Laboratory data

[lab-measured] KFe(SO4)2 (yavapaite): monoclinic angle β = 94.9 °
[lab-measured] Ca3Al6Si18O48(H2O)16 (epistilbite): monoclinic angle β = 124 °
[lab-measured] Li2(NH4)4P6O18(H2O)4: monoclinic angle β = 106.26 °
[lab-measured] Gd(OH)2NO3: monoclinic angle β = 96.95 °
[lab-measured] Ag3Pb4Bi11Se22 (monoclinic): monoclinic angle β = 104.57 °
[lab-measured] Fe3(PO4)2(H2O)8 (vivianite): monoclinic angle β = 104.5 °
[lab-measured] IrBr3 (AlCl3 type): monoclinic angle β = 108.7 °
[lab-measured] Sc(NO3)3(H2O)4 (monoclinic): monoclinic angle β = 97.8 °
[lab-measured] HgTlAsS3 (christite, natural): monoclinic angle β = 96.7 °
[lab-measured] Lu5Pd4Ge8 (Tm5Pd4Ge8 type, 298 K): monoclinic angle β = 107.8 °
[lab-measured] CsGaHP3O10 (monoclinic, second of two monoclinic modifications): monoclinic angle β = 111.99 °
[lab-measured] Na2Ta2O5F2 (β): monoclinic angle β = 108.97 °